Laboratory data

SiC (P63mc, 4H, effective barrier, inhomogeneous contact, unannealed, with Au, 50 to 300 K) by measurement -> Schottky barrier for electrons 0.98 eV
Si (n-type, with RhSi, 300 K) by measurement -> Schottky barrier for electrons 0.7 eV
Si (n-type, chemically prepared surface, with Au, 300 K) by measurement -> Schottky barrier for electrons 0.8 eV
Si ((111) face, intimate contact on vacuum-cleaved surface, with Ag) by measurement -> Schottky barrier for electrons 0.79 eV
ZnO (diode, ideality factor 2.78, with Cu) by measurement -> Schottky barrier for electrons 0.54 eV
MoS2 (with Au) by measurement -> Schottky barrier for electrons 0.2 eV
GaN (n-type, Ni/Au contact, annealed at 700 C, interface reacted, with Ni) by measurement -> Schottky barrier for electrons 0.911 eV
ZnSe (n-type; average where reported values spread, with Cu, 300 K) by measurement -> Schottky barrier for electrons 1.1 eV